{"formula": "SmS (semiconducting, 4f-5d(t2g) gap, approximate)", "source": "measured", "band gap [eV]": 0.1}
{"formula": "KTaO3 (Pm-3m, cubic perovskite, electroreflectance)", "source": "measured", "band gap [eV]": 3.6}
{"formula": "Ga0.959Mn0.041As (film, Be-doped, MBE-grown on GaAs, photomodulated reflectance)", "source": "measured", "band gap [eV]": 1.5}
{"formula": "GaN (hexagonal, 300 K)", "source": "measured", "band gap [eV]": 3.4}
{"formula": "Si (empty clathrate Si136, approximate value)", "source": "measured", "band gap [eV]": 2.0}
{"formula": "B", "source": "measured", "band gap [eV]": 1.6}
{"formula": "Na2W4O13 (layered structure)", "source": "measured", "band gap [eV]": 3.1}
{"formula": "Na0.5Bi0.5TiO3", "source": "measured", "band gap [eV]": 3.1}